Values from experiment

When Rb2Cd(SO4)2(H2O)6 (at 589 nm, middle principal value, 298 K) is measured, the refractive index is 1.4848. Researchers measured Pb6Ca4(OH)2(Si2O7)3 (at 589 nm, ganomalite, in the basal plane) and found that its refractive index is 1.91. Researchers measured Na3AlF6 (film, at 2500 nm, indicative, varies with preparation) and found that its refractive index is 1.35. When ThO2 (film, at 400 nm, 74.3 nm thick film) is measured, the refractive index is 1.864. When BN (cubic) is measured, the refractive index is 2.12. Researchers measured CaSiGeAl2O8 (at 589 nm, least principal value) and found that its refractive index is 1.608. Researchers measured Na2B5O8(OH)(H2O) (P21/c, at 589 nm, biringuccite, least principal value) and found that its refractive index is 1.496. When ZnO (extrapolated to infinite wavelength) is measured, the refractive index is 1.922. Researchers measured AlO(OH) (at 589 nm, diaspore, single representative index of anisotropic mineral) and found that its refractive index is 1.72. Researchers measured SiO2 (amorphous, at 660 nm) and found that its refractive index is 1.455. Researchers measured LiRbB4O7 (at 700.5 nm, least principal value, 298 K) and found that its refractive index is 1.5092. When MgSiO3 (at 589 nm, enstatite (orthorhombic), least principal value) is measured, the refractive index is 1.656. When Mg4(CO3)3(OH)2(H2O)3 (at 589 nm, hydromagnesite) is measured, the refractive index is 1.527. When Ca2MgSi2O7 (at 589 nm, åkermanite, in the basal plane) is measured, the refractive index is 1.632. When Au (at 600 nm, 298 K) is measured, the refractive index is 0.16714. When Al2O3 (R-3c, at 4000 nm, sapphire, in the basal plane) is measured, the refractive index is 1.68. When CdS (at 630 nm, hexagonal, class 6mm, along c) is measured, the refractive index is 2.48. Researchers measured (NH4)2Cd(NH3)2(H2O)2(SO4)2 (at 589 nm, middle principal value) and found that its refractive index is 1.491. When Ca4Al6O12(SO4) (I4132, at 589 nm, cubic, distorted sodalite type) is measured, the refractive index is 1.569. Researchers measured CaF2 (film, at 9000 nm) and found that its refractive index is 1.32. When KAlSi3O8 (orthoclase, average refractive index) is measured, the refractive index is 1.525. Researchers measured NaAl(SO4)2(H2O)12 (at 656 nm, alum, 290 to 301 K) and found that its refractive index is 1.4365. When Na2HPO4(H2O)7 (at 671 nm, monoclinic, least principal value) is measured, the refractive index is 1.4382. When Al2O3 (at 589 nm, sapphire, least principal value) is measured, the refractive index is 1.76.